{"formula": "SnCl2(H2O)2 (I, 297 K)", "source": "measured", "unit cell": "a = 9.326 Å, b = 7.254 Å, c = 8.974 Å"}
{"formula": "Sm3Fe5O12 (Ia-3d, garnet)", "source": "measured", "unit cell": "a = 12.53 Å"}
{"formula": "KZnF3 (Pm-3m, cubic perovskite)", "source": "measured", "unit cell": "a = 4.056 Å"}
{"formula": "CeNiAl4 (YNiAl4 type)", "source": "measured", "unit cell": "a = 4.097 Å, b = 15.47 Å, c = 6.643 Å"}
{"formula": "KCuO (KAgO type)", "source": "measured", "unit cell": "a = 9.32 Å, c = 5.46 Å"}
{"formula": "ScBO3 (R-3c, G0_1 type)", "source": "measured", "unit cell": "a = 4.76 Å, c = 15.3 Å"}
{"formula": "K5Ca2Al9Si23O64(H2O)24 (merlinoite)", "source": "measured", "unit cell": "a = 14.116 Å, b = 14.229 Å, c = 9.946 Å"}
{"formula": "CuSn (P63/mmc, NiAs type (B8))", "source": "measured", "unit cell": "a = 4.2 Å, c = 5.1 Å"}
{"formula": "VN (Fm-3m, B1)", "source": "measured", "unit cell": "a = 4.139 Å"}
{"formula": "ThC (fcc)", "source": "measured", "unit cell": "a = 5.34 Å"}
{"formula": "NpTe (Fm-3m, NaCl type)", "source": "measured", "unit cell": "a = 6.198 Å"}
{"formula": "CsBiSiS4 (monoclinic, 153 K)", "source": "measured", "unit cell": "a = 9.335 Å, b = 6.931 Å, c = 12.812 Å"}
{"formula": "Mg2GeO4 (Fd-3m, spinel, high-pressure form)", "source": "measured", "unit cell": "a = 8.255 Å"}
{"formula": "LiBaH3 (perovskite, cubic or pseudocubic perovskite cell)", "source": "measured", "unit cell": "a = 4.023 Å"}
{"formula": "ZnSnAs2 (F-43m, zincblende, disordered cations, high-temperature cubic form)", "source": "measured", "unit cell": "a = 5.851 Å"}
{"formula": "KTaO3 (perovskite, cubic or pseudocubic perovskite cell)", "source": "measured", "unit cell": "a = 3.989 Å"}
{"formula": "LiCoO2 (R-3m, HT-LCO, layered)", "source": "measured", "unit cell": "a = 2.816 Å, c = 14.08 Å"}
{"formula": "Rb3Ba3C60 (bcc)", "source": "measured", "unit cell": "a = 11.338 Å"}
{"formula": "MnCoSi (orthorhombic ordered Co2P type, 298 K)", "source": "measured", "unit cell": "a = 5.864 Å, b = 3.687 Å, c = 6.855 Å"}
{"formula": "LiAl (Fd-3m, NaTl type, 300 K)", "source": "measured", "unit cell": "a = 6.367 Å"}
{"formula": "Ca10(PO4)6(OH)2 (monoclinic hydroxyapatite)", "source": "measured", "unit cell": "c = 6.881 Å"}
{"formula": "ScCo3B2 (P6/mmm, 298 K)", "source": "measured", "unit cell": "c = 2.977 Å"}
{"formula": "Mn2P (P-62m, C22)", "source": "measured", "unit cell": "a = 6.059 Å, c = 3.44 Å"}
{"formula": "PbYb0.5Nb0.5O3 (perovskite, cubic or pseudocubic cell)", "source": "measured", "unit cell": "a = 4.16 Å"}
{"formula": "Fe5(PO4)3(OH)5 (rockbridgeite)", "source": "measured", "unit cell": "a = 13.873 Å, b = 16.805 Å, c = 5.172 Å"}
{"formula": "Fe2SiO4 (fayalite, Pbnm setting)", "source": "measured", "unit cell": "a = 4.818 Å, b = 10.471 Å, c = 6.086 Å"}
{"formula": "CrI3 (powder, CrCl3 type, hexagonal cell)", "source": "measured", "unit cell": "a = 6.86 Å, c = 19.88 Å"}
{"formula": "EuScO3 (orthorhombic)", "source": "measured", "unit cell": "a = 5.51 Å, b = 5.76 Å, c = 7.94 Å"}
{"formula": "Rh2CrSn (tetragonally distorted Heusler)", "source": "measured", "unit cell": "a = 4.093 Å, c = 7.291 Å"}
{"formula": "BaF2 (cubic)", "source": "measured", "unit cell": "a = 6.196 Å"}
{"formula": "MgSO4(H2O) (kieserite)", "source": "measured", "unit cell": "a = 6.89 Å, b = 7.61 Å, c = 7.63 Å"}
{"formula": "NaV2O5 (α')", "source": "measured", "unit cell": "a = 11.318 Å, b = 3.611 Å, c = 4.797 Å"}